Measured properties

formula & method & density [g/cm³] \\
\hline
Sb2S3 (288 K) & experiment & 4.65 \\
Ca3Ge2O7 & experiment & 3.63 \\
Fe3Al2(SiO4)3 (almandine garnet) & experiment & 4.328 \\
KMnCl3 (tetragonal perovskite) & experiment & 2.67 \\
La3Ge2S8I (calculated from X-ray cell) & experiment & 4.467 \\
RhBi2 (P21/c, arsenopyrite, 298 K) & experiment & 11.86 \\
Al3Ti (I4/mmm, DO_22) & experiment & 3.2 \\
BaCO3 (orthorhombic) & experiment & 4.308 \\
Al6Si2O13 (mullite, fibre) & experiment & 3.1 \\
RbLaSiS4 (orthorhombic) & experiment & 3.358 \\
Fe2(SO4)3(H2O)10 (quenstedtite) & experiment & 2.15 \\
Ca2Cu5SbCl(OH)6(AsO4)4(H2O)6 (richelsdorfite) & experiment & 3.2 \\
NiAs2 (Pbca, pararammelsbergite, calculated from cell) & experiment & 7.24 \\
ZnS (P63mc, wurtzite 2H, X-ray density) & experiment & 4.084 \\
LiAlSi2O6 (spodumene) & experiment & 3.15 \\
RuPSe (P21/c, arsenopyrite type, 298 K) & experiment & 7.14 \\
PbSO4 (298 K) & experiment & 6.2 \\
Ni(BrO3)2(H2O)6 & experiment & 2.575 \\
Hg3S2ClI (monoclinic, calculated from X-ray cell) & experiment & 7.13 \\
Yb (Fm-3m, ccp, 1047 K) & experiment & 6.548 \\
Ni3(AsO4)2 (P21/c, xanthiosite, measured specific gravity) & experiment & 5.37 \\
Ti3O5 (γ, monoclinic) & experiment & 4.35 \\
SiO2 (P42/mnm, stishovite, approximate value) & experiment & 4.3 \\
Na2Si22O41(OH)8(H2O)6 (kenyaite, calculated from X-ray cell) & experiment & 2.46 \\
PbS & experiment & 7.58 \\
NaAlSi2O6(H2O) (Ia-3d, analcite, X-ray density, 298 K) & experiment & 2.258 \\
Pd3Pb2Te2 (pašavaite, orthorhombic) & experiment & 9.9 \\
Pu (δ, high-temperature phase) & experiment & 15.92 \\
Cr2B (orthorhombic, calculated from the unit cell) & experiment & 6.53 \\
NaBeAs (P63/mmc, Ni2In type, directly measured density) & experiment & 3.16 \\
Al2O3 (ceramic, hot pressed, typical value) & experiment & 3.98 \\
Pt (Fm-3m, pure) & experiment & 21.45 \\